Reported measurements

- SiO2 (β-quartz, 857 to 899 K): piezoelectric coefficient d14 (experimental) -1.9 pC/N
- NH4H2PO4 (tetragonal, 298 K): piezoelectric coefficient d14 (experimental) 1.67 pC/N